Values from experiment

ErPd2Sn by measurement -> superconducting temperature 1.17 K
Bi2Sr2CaCu2O8 (nominal formula, oxygen content variable) by measurement -> superconducting temperature 85 K
La1.84Y0.04Sr0.12CuO4 (low-temperature tetragonal (LTT)) by measurement -> superconducting temperature 18 K
Tl0.87Ba1.5La0.5CuO4.59 (polycrystal, tetragonal, as quenched) by measurement -> superconducting temperature 40 K
Cu2Mo6S8 (rhombohedral Chevrel phase) by measurement -> superconducting temperature 10.8 K
YBa2Cu4O8 (approximate maximum value) by measurement -> superconducting temperature 80 K
ErNi2B2C by measurement -> superconducting temperature 10.5 K
NbTe2 by measurement -> superconducting temperature 0.6 K